EuRu4P12 (filled skutterudite, Eu2+(B) site, for Eu, 4.2 K) by measurement -> hyperfine field 39.8 T
Pr2Ba4Cu7O14.5 (powder, planar Cu site, second of two inequivalent, for Cu) by measurement -> hyperfine field 9.6 T
FeOOH (lepidocrocite, for Fe, 4.2 K) by measurement -> hyperfine field 45.5 T
Fe2O3 (R-3c, hematite, natural hematite in claystone, 6.1 m depth, for Fe) by measurement -> hyperfine field 50.6 T
Mg0.8Y0.2Fe1.933O4 (powder, spinel, octahedral B site, average of distribution, fine-grained sol-gel powder, for Fe, 10 K) by measurement -> hyperfine field 51.9 T
FeOOH (α (goethite), octahedral Fe3+, for Fe, 298 K) by measurement -> hyperfine field 38.4 T
Gd1.85Sr0.15Cu0.99Fe0.01O4 (polycrystal, T', D site (interstitial oxygen), from relaxation lineshape, for Fe, 4.2 K) by measurement -> hyperfine field 45 T
SrFe10SnZnO19 (powder, hexagonal ferrite, 12k octahedral site, average of broad distribution, for Fe, 293 K) by measurement -> hyperfine field 36.93 T
Fe7(Se0.85Te0.15)8 (average over all sites, for Fe, 15 K) by measurement -> hyperfine field 22.9 T
YCo12B6 (18g site, 0.5 wt% 57Fe, low temperature, for Fe) by measurement -> hyperfine field 7 T
BaFe11MnO19 (hexaferrite, 2b site, for Fe, 80 K) by measurement -> hyperfine field 42.9 T
Fe1.7Mn1.3Si (A, C sites, for Fe, 4.2 K) by measurement -> hyperfine field 6 T
BaCr2Fe10O19 (P63/mmc, magnetoplumbite, 2a site, for Fe, 298 K) by measurement -> hyperfine field 49.7 T
Tb3Fe26Cr3 (average over Fe sites, for Fe, 4.2 K) by measurement -> hyperfine field 26.5 T
Eu0.1Gd0.9Ba2Cu3O7 (saturation field at 151Eu; oxygen content 7-delta, for Eu) by measurement -> hyperfine field 2.9 T
FeOOH (lepidocrocite, for Fe, 4.2 K) by measurement -> hyperfine field 45.8 T
EuFe1.8Ni0.2As2 (Fe nonmagnetic, probably transferred from Eu sublattice, for Fe, 4.2 K) by measurement -> hyperfine field 1.4 T
Cu0.5Co0.5Fe2O4 (powder, spinel, A (tetrahedral) site, for Fe, 298 K) by measurement -> hyperfine field 48.67 T
Fe3O4 (powder, magnetite, sextet 1, natural mineral in ore, for Fe, 298 K) by measurement -> hyperfine field 49.9 T
PrCo3FeB (2c site, for Fe, 298 K) by measurement -> hyperfine field 14.45 T
Fe2O3 (R-3c, powder, hematite, natural sample, for Fe, 110 K) by measurement -> hyperfine field 54.2 T
Y2Co14B (8j1 site, for Co, 4.2 K) by measurement -> hyperfine field 11.98 T
Fe65Al30Ga5 (Pm-3m, B2, mean of distribution, no external field, for Fe) by measurement -> hyperfine field 15.5 T
Fe2O3 (R-3c, powder, α, hematite, corundum structure, saturation value, for Fe) by measurement -> hyperfine field 54.4 T